Values from experiment

Eu2GeSe5 was studied experimentally, and its band gap equals 2.0 eV. As measured, C (insulating carbon, 293 K) is found to have a band gap of 5.5 eV. As measured, GaP (p-type) is found to have a band gap of 2.26 eV. In4Se3 (approximate) was studied experimentally, and its band gap equals 0.65 eV. Cd3P2 (tetragonal) was studied experimentally, and its band gap equals 0.6 eV. As measured, Cu2O (direct, dipole-forbidden; yellow exciton series limit, exciton absorption spectrum, 2 K) is found to have a band gap of 2.17 eV. NiO (approximate value, optical and electrical) was studied experimentally, and its band gap equals 4.0 eV. SiC (polytype with 50% hexagonality) was studied experimentally, and its band gap equals 3.1 eV. Ta2O5 (amorphous, film, photoconductivity threshold) was studied experimentally, and its band gap equals 4.4 eV. GaP (zinc-blende, indirect, X1-Γ8, 0 K) was studied experimentally, and its band gap equals 2.34 eV. ZnS (direct) was studied experimentally, and its band gap equals 3.78 eV. As measured, Ga0.22In0.78P is found to have a band gap of 1.52 eV. As measured, KBiFe2O5 is found to have a band gap of 1.6 eV. As measured, InAs (F-43m, sphalerite, 298 K) is found to have a band gap of 0.36 eV. InN (approximate value) was studied experimentally, and its band gap equals 0.6 eV. InAs (direct, 12 K) was studied experimentally, and its band gap equals 0.41 eV.